| composition | cohesive energy [kJ/mol], measured |
|---|---|
| LaN | 1205 |